Laboratory data

Researchers measured TbB6 (Pm-3m, CaB6 type) and found that its Seebeck coefficient is -1.1 μV/K.

When Zn (P63/mmc, hcp) is measured, the Seebeck coefficient is 2.9 μV/K.

Researchers measured CeCoSiH (broad maximum, approximate temperature, 110 K) and found that its Seebeck coefficient is 22 μV/K.

When TlSr2.5Er0.5Cu2O7 (P4/mmm, 1212, 0.24 holes per Cu, 290 K) is measured, the Seebeck coefficient is 39 μV/K.

Researchers measured HgSe (3e+19 carriers per cm³, n-type) and found that its Seebeck coefficient is -20 μV/K.

Researchers measured NbB2 (300 K) and found that its Seebeck coefficient is -1.4 μV/K.

When Ta (Im-3m, bcc, 273 K) is measured, the Seebeck coefficient is -2 μV/K.

Researchers measured Ir (1500 K) and found that its Seebeck coefficient is -5.7 μV/K.

Researchers measured Sb (rhombohedral, along bisectional axis, in the basal plane, 800 K) and found that its Seebeck coefficient is 33 μV/K.

When Bi2S2.52Se0.29Cl0.19 (Pnma, polycrystal, 4.5e+19 carriers per cm³, orthorhombic, n-type, textured, SPS-sintered, >90% dense, measured perpendicular to pressing direction, 298 K) is measured, the Seebeck coefficient is -103 μV/K.

When Ti (older Pb reference scale, 150 K) is measured, the Seebeck coefficient is 0 μV/K.

Researchers measured Bi2Sr2CaCu2O8 (Bi2212, maximum above Tc; oxygen content not measured, near 8, along c, 110 to 115 K) and found that its Seebeck coefficient is 4.5 μV/K.

When Ba0.08Yb0.09Co4Sb12 (Im-3, 4e+20 carriers per cm³, filled skutterudite, n-type, 298 K) is measured, the Seebeck coefficient is -109.9 μV/K.

Researchers measured VO2 (metallic, rutile, along c, 348 K) and found that its Seebeck coefficient is -21.2 μV/K.

Researchers measured Zn0.98Al0.02O (ceramic, 9.2e+19 carriers per cm³, wurtzite, nominal composition, c-axis textured ceramic, in the basal plane) and found that its Seebeck coefficient is -96 μV/K.

When VO2 (high-temperature metallic, in the basal plane) is measured, the Seebeck coefficient is -21.1 μV/K.

Researchers measured GeTe (9e+20 carriers per cm³, p-type, solid at the melting point, typical carrier density) and found that its Seebeck coefficient is 130 μV/K.

When V6O11 (metallic phase, above 177 K transition) is measured, the Seebeck coefficient is -10 μV/K.

Researchers measured Cu3Pt (ordered, 298 K) and found that its Seebeck coefficient is -5 μV/K.

When Sr (100 K) is measured, the Seebeck coefficient is -3 μV/K.

When Cu2ZnSnSe4 (polycrystal, 1e+19 carriers per cm³, sintered bulk) is measured, the Seebeck coefficient is 130 μV/K.

Researchers measured ScN (8.6e+19 carriers per cm³, n-type) and found that its Seebeck coefficient is -21.2 μV/K.

Researchers measured Sc (polycrystal, 150 K) and found that its Seebeck coefficient is -7.5 μV/K.

Researchers measured Cr (1500 K) and found that its Seebeck coefficient is 5.7 μV/K.